compound	unit cell (measured)
SiP2O7 (AIII, monoclinic)	a = 4.73 Å, b = 6.33 Å, c = 14.71 Å
Mg10Si3O14(OH)4 (powder, superhydrous phase B, 300 K)	a = 5.11 Å